Laboratory data

According to lab measurements, CuTmTe2 (tetragonal) has a unit cell of a = 4.266 Å, c = 6.88 Å.

According to lab measurements, NaRb3(PO3F)2 (P-3, glaserite type) has a unit cell of a = 5.909 Å, c = 7.661 Å.